## Ba2TiSi2O8 (P4bm, fresnoite)
Measured results
unit cell: a = 8.52 Å, c = 5.21 Å

## KHF2 (F5_2)
Measured results
unit cell: a = 5.68 Å, c = 6.82 Å

## Na(UO2)BO3 (orthorhombic)
Measured results
unit cell: a = 10.71 Å, b = 5.78 Å, c = 6.86 Å

## Cd3As2 (Fm-3m, β, face-centred cubic, 868 K)
Measured results
unit cell: a = 6.4 Å

## Lu2O2Bi (I4/mmm, polycrystal, ThCr2Si2 type, near-ideal composition, nominal Lu2O1.6Bi1.4)
Measured results
unit cell: a = 3.81 Å, c = 13.06 Å

## VN (Fm-3m, NaCl type)
Measured results
unit cell: a = 4.13 Å

## (N2H5)2Zn(SO4)2 (triclinic)
Measured results
unit cell: a = 7.36 Å, b = 5.33 Å, c = 5.82 Å

## Mn3Zn0.96N (polycrystal, antiperovskite, antiferromagnetic M_PTE phase, cubic subcell, 80 K)
Measured results
unit cell: a = 3.89 Å

## YBa2Cu3O6.66 (powder, orthorhombic, 296 K)
Measured results
unit cell: a = 3.83 Å, b = 3.88 Å, c = 11.71 Å

## LiZrSe2 (along c)
Measured results
unit cell: c = 6.65 Å

## Nb2PC (211 MAX phase)
Measured results
unit cell: a = 3.28 Å, c = 11.5 Å

## AlPS4 (β, orthorhombic)
Measured results
unit cell: b = 5.76 Å